Values from experiment

- TiC (Fm-3m, rock salt): unit cell (lab-measured) a = 4.324 Å